When Tc (P63/mmc, hcp) is measured, the melting point is 2473 K.

When AgAlSe2 is measured, the melting point is 1220 K.

Researchers measured Sn (approximate) and found that its melting point is 506 K.

Researchers measured Tl(PO3)3 and found that its melting point is 1063 K.

Researchers measured Th and found that its melting point is 2008 K.

When Na2Ti2O5 (incongruent) is measured, the melting point is 1258 K.

When Si2Te3 (P31c, hexagonal) is measured, the melting point is 1165 K.

When MnO (cubic) is measured, the melting point is 2048 K.

Researchers measured AlN and found that its melting point is 3070 K.

When Ar (face-centered cubic) is measured, the melting point is 83.78 K.

When VC0.88 (Fm-3m, B1 (NaCl)) is measured, the melting point is 3020 K.

Researchers measured Mg(NO3)2(H2O)6 (congruent) and found that its melting point is 363 K.

When KN3 is measured, the melting point is 608 K.

When SiO2 (high-temperature form) is measured, the melting point is 1996 K.

When LaBr3 (Y(OH)3 type) is measured, the melting point is 1061 K.

When CaZrO3 (approximate) is measured, the melting point is 2616 K.

Researchers measured Hg (solid, triple point) and found that its melting point is 234.32 K.

Researchers measured Se2Br2 and found that its melting point is 278 K.

When Mn3O4 (I) is measured, the melting point is 1840 K.

When CsCl (beta, cubic) is measured, the melting point is 918 K.

When Rb3Bi (cubic) is measured, the melting point is 915 K.

When Tc (hcp) is measured, the melting point is 2500 K.

Researchers measured BaCl2 (cubic) and found that its melting point is 1234 K.

Researchers measured Pt (Fm-3m, fcc) and found that its melting point is 2041.3 K.